| Crystal | Band-gap energy (eV) |
|---|---|
| ZnIn2Se4 | 1.82 |
| GeSe2 | 2.5 |